Reported measurements

KY(WO4)2 (C2/c) was studied experimentally, and its band gap equals 4.3 eV.
SiC (α (hexagonal)) was studied experimentally, and its band gap equals 3.0 eV.
Si (non-degenerate doping, 300 K) was studied experimentally, and its band gap equals 1.12 eV.
ZnSiP2 (chalcopyrite) was studied experimentally, and its band gap equals 2.1 eV.
As measured, InSb (cooled with liquid nitrogen, 77 K) is found to have a band gap of 0.23 eV.
As measured, GaAs (direct, approached at 0 K, 0 K) is found to have a band gap of 1.52 eV.
In2Se3 (indirect, bulk) was studied experimentally, and its band gap equals 1.3 eV.
As measured, Cu3V2O8 (indirect) is found to have a band gap of 2.0 eV.
Bi2S3 (direct) was studied experimentally, and its band gap equals 1.3 eV.
InP (direct, 300 K) was studied experimentally, and its band gap equals 1.33 eV.
ZnS (F-43m, zincblende, direct) was studied experimentally, and its band gap equals 3.83 eV.
As measured, GaAs (direct, Varshni fit extrapolated to 0 K, photoluminescence, 0 K) is found to have a band gap of 1.52 eV.
Si (clathrate Si136, quasidirect, approximate) was studied experimentally, and its band gap equals 2.0 eV.
SnSe (indirect, bulk) was studied experimentally, and its band gap equals 0.9 eV.
CdS (F-43m, zincblende, direct, 300 K) was studied experimentally, and its band gap equals 2.4 eV.
GaP (indirect, 300 K) was studied experimentally, and its band gap equals 2.3 eV.
As measured, AgBr is found to have a band gap of 2.6 eV.
Li3AlN2 (direct) was studied experimentally, and its band gap equals 4.4 eV.
As measured, LiF (Fm-3m, rock salt, mostly low-temperature values) is found to have a band gap of 13.7 eV.
As measured, GaAs (F-43m, zincblende, 0 K) is found to have a band gap of 1.45 eV.
As measured, GaAs0.23Sb0.77 (polycrystal, photoconductivity, 210 K) is found to have a band gap of 0.68 eV.
As measured, Sb2O3 is found to have a band gap of 4.2 eV.
Cd2B2Se5 was studied experimentally, and its band gap equals 2.02 eV.
TlGaSe2 (indirect) was studied experimentally, and its band gap equals 1.95 eV.